{"formula": "Cu (enthalpy term of linear free energy of melting)", "source": "experimental", "heat of fusion [kJ/mol]": 13.05}